formula & method & ferroelectric Curie temperature [°C] \\
\hline
La2Bi4Ti3Fe2O18 & experiment & 600 \\